Band gap
- Li₂HgSnSe₄: 1.93 eV
- Pb0.8Sn0.2Te: 0.2 eV